Values from experiment

Te (crystalline phase, absorption edge, optical absorption) was studied experimentally, and its optical gap equals 0.3 eV.